Measured properties

[measured] K5Nd(MoO4)4 (R-3m, palmierite, in the basal plane): refractive index = 1.7
[measured] Sr2AlCO3F5 (at 589 nm, stenonite, middle principal value): refractive index = 1.5
[measured] CsBr (at 400 nm): refractive index = 1.7
[measured] Ag (film, at 650 nm, thick annealed film): refractive index = 0.07
[measured] Mg7(SiO4)3(OH)2 (Pnma, at 589 nm, humite, synthetic OH end member, greatest principal value): refractive index = 1.7
[measured] KMg3AlSi3O10F2 (at 589 nm, monoclinic fluorphlogopite, greatest principal value): refractive index = 1.5
[measured] GeO2 (amorphous, at 10000 nm, vitreous): refractive index = 0.86
[measured] PbAl2O4 (at 589 nm, in the basal plane): refractive index = 1.9
[measured] Y2GeO5 (at 589 nm, least principal value): refractive index = 1.8
[measured] CaMg0.52Fe0.48(CO3)2 (R-3, at 589 nm, ankerite, in the basal plane): refractive index = 1.7
[measured] TiO2 (film, at 450 nm, substrate at 350 C): refractive index = 2.6
[measured] Mg3Si4O10(OH)2 (talc): refractive index = 1.5
[measured] CaSO4 (P6222, at 589 nm, γ (soluble anhydrite), hexagonal, may retain under 0.05 H2O, along c): refractive index = 1.5
[measured] Ca5(PO4)3Cl (at 589 nm, chlorapatite, single listed index): refractive index = 1.7
[measured] Ca10(PO4)6(OH)2 (at 589 nm, hydroxyapatite, synthetic, in the basal plane): refractive index = 1.7
[measured] Cs2SeO4 (at 589 nm, least principal value, 298 K): refractive index = 1.6